Experiments find that AsI3 (298 K) has a formation enthalpy of -56.9 kJ/mol.